Experimental results

In the laboratory, Li2CO3 shows a melting point of 710 °C. According to lab measurements, Ni2Si (orthorhombic) has a melting point of 1255 °C.